Laboratory data

compound, source, linear thermal expansion coefficient [10⁻⁶/K]
"Mg (P63/mmc, hcp, mean over range, 293 to 773 K)", measured, 29.9
"Al2O3 (ceramic, 99.5% alumina)", measured, 8.2
"Mg2SiO4 (olivine, mean over high-temperature range, along c)", measured, 13.3
TiO2 (along c), measured, 9
"Zr0.92Y0.16O2.08 (Fm-3m, ceramic, cubic, fully stabilised zirconia, typical value)", measured, 11
V (298 K), measured, 7.92
"BN (hexagonal, CVD material, along a, 293 K)", measured, -2.9
"Co0.969Mo0.031 (well annealed, 5 wt% Mo, provisional values, 293 K)", measured, 8.8
ZnTe (298 K), measured, 9
"Pt (Fm-3m, fcc, 773 K)", measured, 9.6
Pt0.91W0.09, measured, 9
LiF, measured, 34
"Na3.2Zr2Si2.2P0.8O12 (NaSICON, along a, 298 to 1273 K)", measured, 4.82
"B4NH (amorphous, film, LPCVD film, approximate composition)", measured, 2.2
AlN (600 to 1300 K), measured, 5
"V (bcc, 298 to 773 K)", measured, 9.69